Laboratory data

composition, source, unit cell
"La9NdSi6O27 (P63/m, ceramic, apatite)", experimental, "a = 9.73 Å, c = 7.19 Å"
Na3GeS3(OH)(H2O)8 (monoclinic), experimental, "a = 31.79 Å, b = 6.68 Å, c = 14.72 Å"
"CeRhGe3 (I4mm, BaNiSn3 type)", experimental, a = 4.4 Å
(NH4)3FeF6 (tetragonal), experimental, "a = 6.39 Å, c = 9.3 Å"